| composition | exciton binding energy [meV], experimental |
|---|---|
| CdS (approximate, nanowire and bulk) | 28 |
| CuCl (F-43m, zincblende, Z3 exciton, hydrogenic series, 4 K) | 213 |
| Cu2O (1s exciton, approximate) | 150.8 |
| CdS (A exciton) | 28 |
| Si | 14.3 |
| Cu2O (Rydberg energy of yellow np series, 4.2 K) | 92 |
| ZnO (P63mc, zincite, A valence band, 4.2 K) | 62.5 |
| GaN (A exciton ground state) | 26 |
| ZnTe (direct exciton) | 12.8 |
| ZnO (bulk) | 60 |
| ZnO (film, C exciton, epitaxial on sapphire, 295 K) | 48.9 |
| GaP | 19.5 |